Experimental results

formula, source, Young's modulus [GPa]
"Si3N4 (ceramic, sintered engineering ceramic, bending, 298 K)", measured, 304
"Th (cubic, 298 K)", measured, 70
"Cu (film, 500 nm electroplated, unaged, annealed 250 C)", measured, 142
Ta (350.7 K), measured, 188